What is the gap of iron(II) niobate (FeNb2O6)? It is 2.08 eV.

For LaFePO, the gap is zero.